Laboratory data

As measured, VO2 (film, indirect, undoped, 180 nm film on sapphire, approximate, ellipsometry, 298 K) is found to have an optical gap of 0.35 eV. Si0.7Ge0.3 (amorphous, film, hydrogenated (a-SiGe:H), Tauc gap) was studied experimentally, and its optical gap equals 1.5 eV. Ba0.5Sr0.5TiO3 (film, spin-coated at 5500 rpm on Si, annealed at 850 C, Tauc plot from reflectance) was studied experimentally, and its optical gap equals 3.05 eV. As measured, GaSb (F-43m, zincblende, 300 K) is found to have an optical gap of 0.68 eV. Si was studied experimentally, and its optical gap equals 1.15 eV. Zn0.94V0.06O (direct gap, UV-vis Tauc plot) was studied experimentally, and its optical gap equals 3.41 eV. As measured, Ba2LaBiO6 (powder, diffuse reflectance) is found to have an optical gap of 1.77 eV. ZnO (film, direct, E perpendicular to c, strained A-plane layer on sapphire grown at 450 C, polarized optical absorption, in the basal plane) was studied experimentally, and its optical gap equals 3.32 eV. As measured, Sb2Se3 (film, annealed in Se vapour) is found to have an optical gap of 1.1 eV. As measured, CeRu4Sb12 (charge hybridization gap, metallic conduction, low temperature, optical conductivity) is found to have an optical gap of 0.05 eV. GeSe2 (amorphous, 298 K) was studied experimentally, and its optical gap equals 2.1 eV. CdLa2S4 (I-43d, Th3P4 type, approximate, optical absorption) was studied experimentally, and its optical gap equals 2.6 eV. ZnO (P63mc, film, wurtzite, direct, optical absorption) was studied experimentally, and its optical gap equals 3.18 eV. As measured, Si (amorphous, film) is found to have an optical gap of 1.7 eV. RbH3(SeO3)2 (optical absorption edge, 293 K) was studied experimentally, and its optical gap equals 4.84 eV. MoO3 (Pnma, film, α, orthorhombic, direct Tauc plot, polycrystalline, annealed in oxygen at 673 K, transmittance) was studied experimentally, and its optical gap equals 3.2 eV.